Na4MgSi2Se6
Band gap: 2.85 eV

YbPd2Si2
Band gap: 0 eV